According to lab measurements, CaF2 (film, infrared) has a refractive index of 1.4.
In the laboratory, KCa4Si8O20(OH)(H2O)8 (at 589 nm, hydroxyapophyllite, along c) shows a refractive index of 1.543.
In the laboratory, MnO(OH) (at 589 nm, greatest principal value) shows a refractive index of 2.53.
According to lab measurements, Ge (at 653 nm) has a refractive index of 5.294.
In the laboratory, CaHAsO4(H2O)2 (at 589 nm, pharmacolite, synthetic, middle principal value) shows a refractive index of 1.5891.
In the laboratory, Ca1.97Al1.59Mn1.45Si2.98O12(OH) (at 589 nm, epidote, synthetic, greatest principal value) shows a refractive index of 1.852.
According to lab measurements, BiF3 (film, at 10000 nm) has a refractive index of 1.65.
According to lab measurements, TiO2 (at 4300 nm, rutile) has a refractive index of 2.45.
In the laboratory, (CaO)2(Al2O3)(H2O)8 (at 589 nm, β, along c) shows a refractive index of 1.505.
In the laboratory, NH4H2PO4 (at 1000 nm, in the basal plane) shows a refractive index of 1.52.
According to lab measurements, K2S2O8 (P1, at 589 nm, K4_1 type, least principal value) has a refractive index of 1.4609.
In the laboratory, CaSO4(H2O)2 (at 486 nm, gypsum, least principal value, 285 K) shows a refractive index of 1.5262.
According to lab measurements, BaCl2(H2O)2 (monoclinic, anisotropic crystal) has a refractive index of 1.646.
In the laboratory, HgO (at 589 nm, orthorhombic, middle principal value, 298 K) shows a refractive index of 2.5.
In the laboratory, BaGe4O9 (at 589 nm, hexagonal, least principal value) shows a refractive index of 1.78.
In the laboratory, GaP (F-43m, at 2120 nm, zincblende) shows a refractive index of 3.035.
In the laboratory, RbTiOPO4 (at 1064 nm, greatest principal value, 293 K) shows a refractive index of 1.854.
In the laboratory, KH2PO4 (at 1064 nm) shows a refractive index of 1.5.
According to lab measurements, KFe3(SO4)2(OH)6 (R-3m, at 589 nm, jarosite, along c) has a refractive index of 1.715.
In the laboratory, SiO2 (at 627.8 nm, quartz, absolute index (relative to vacuum), in the basal plane, 296 K) shows a refractive index of 1.5431.
According to lab measurements, S (at 687 nm, orthorhombic (rhombic), least principal value) has a refractive index of 1.9365.
According to lab measurements, ZnO (P63mc, at 589 nm, wurtzite, lower of two principal indices) has a refractive index of 2.008.
According to lab measurements, LiNO3 (at 589 nm, rhombohedral, in the basal plane) has a refractive index of 1.735.
In the laboratory, TiO2 (I41/amd, anatase) shows a refractive index of 2.5688.